In the laboratory, Pd (3s, for Pd) shows a core-level binding energy of 673 eV.
In the laboratory, WS2 (powder, S 2p1/2, for S) shows a core-level binding energy of 163.78 eV.
According to lab measurements, TiO2 (Ti 2p3/2, reference position, for Ti) has a core-level binding energy of 458.7 eV.
According to lab measurements, Na2CrO4 (1s, for Na) has a core-level binding energy of 1071.2 eV.